Q: What activation energy of diffusion has been measured for SiO2 (amorphous, glass, for He)?
A: 5.6 kcal/mol.

Q: What activation energy of diffusion has been measured for Ti (Im-3m, β, for Fe, 1673 to 1923 K)?
A: 38 kcal/mol.

Q: What activation energy of diffusion has been measured for CoFe (polycrystal, γ, for Fe, 1285 to 1437 K)?
A: 68.5 kcal/mol.

Q: What activation energy of diffusion has been measured for Li (polycrystal, for Ga, 389 to 446 K)?
A: 12.91 kcal/mol.

Task: give the experimental result for Fe0.86V0.14 (polycrystal, for V, 1273 to 1723 K).
Answer: activation energy of diffusion 56.5 kcal/mol

Task: give the experimental result for U (P42/mnm, polycrystal, β, for U, 963 to 1023 K).
Answer: activation energy of diffusion 44.2 kcal/mol

Q: What activation energy of diffusion has been measured for Tl (for Tl, along c, 423 to 548 K)?
A: 22.9 kcal/mol.

Task: give the experimental result for Mo (volume self-diffusion, for Mo).
Answer: activation energy of diffusion 113 kcal/mol

Task: give the experimental result for Fe0.865Al0.135 (polycrystal, for Co).
Answer: activation energy of diffusion 58.5 kcal/mol

Task: give the experimental result for Nb (self-diffusion, high-temperature data, for Nb).
Answer: activation energy of diffusion 98 kcal/mol

Q: What activation energy of diffusion has been measured for Al (for Au, 696 to 882 K)?
A: 27 kcal/mol.

Task: give the experimental result for Mo (polycrystal, for W, 1973 to 2533 K).
Answer: activation energy of diffusion 110.4 kcal/mol

Task: give the experimental result for Ti (polycrystal, β, high-activation-energy term of two-exponential fit, for Sn, 1223 to 1873 K).
Answer: activation energy of diffusion 69.2 kcal/mol

Task: give the experimental result for NaI (powder, bulk diffusion, from slow step of exchange with CH3I gas, for I, 509 to 528 K).
Answer: activation energy of diffusion 47.7 kcal/mol

Task: give the experimental result for Cr0.197Ni0.803 (polycrystal, for Cr, 1223 to 1523 K).
Answer: activation energy of diffusion 58 kcal/mol

Q: What activation energy of diffusion has been measured for NaAlSiO4 (nepheline, anhydrous, for O)?
A: 25 kcal/mol.